What is the band gap of Ti2InC? It has none, as it is a metal. What is the band gap of scandium monocarbide (ScC)? It has none, as it is a metal. MoWC2 is a metal, with no band gap. SrC6 is metallic, so its band gap is 0 eV.